La0.8Sr0.2Mn0.5Fe0.5O3 (powder, Fe3+ sextet, 79% abundance, for Fe, 77 K) by measurement -> hyperfine field 478 kOe